EuOCl (P4/nmm, PbFCl type) | measured | unit cell c = 6.695 Å
AgGaGe4Se10 (orthorhombic) | measured | unit cell b = 23.769 Å
CaZrTi2O7 (zirconolite) | measured | unit cell a = 12.446 Å
LaMn0.7Fe0.3O3 (perovskite, Pbnm) | measured | unit cell a = 5.54 Å, b = 5.514 Å, c = 7.808 Å
ZrO2 (tetragonal) | measured | unit cell a = 3.598 Å, c = 5.152 Å
K2TbO3 (β, hexagonal cell, symmetry listed as hexagonal (monoclinic)) | measured | unit cell a = 3.48 Å, c = 18.62 Å
Al3Ti (tetragonal) | measured | unit cell a = 3.848 Å
Pb2(TeO3)(SO4) (adanite, monoclinic) | measured | unit cell a = 7.365 Å
Al3(OH)3(PO4)2(H2O)5 (wavellite) | measured | unit cell a = 9.62 Å, b = 17.34 Å, c = 6.99 Å
Ca2SiO4 (α'L) | measured | unit cell a = 18.8 Å, b = 11.07 Å, c = 6.85 Å
HgLi2(PO3)4 | measured | unit cell a = 9.445 Å, b = 9.983 Å, c = 9.518 Å
RbSeH (Fm-3m, rock-salt) | measured | unit cell a = 7.21 Å
NH4I (Pm-3m, CsCl type (B2)) | measured | unit cell a = 4.379 Å
Tl6Ge2Te6 (triclinic) | measured | unit cell a = 9.46 Å
Al(OH)3 (gibbsite, monoclinic) | measured | unit cell a = 8.68 Å, b = 5.07 Å, c = 9.72 Å
Ti (P63/mmc, α-hcp, along a) | measured | unit cell a = 2.95 Å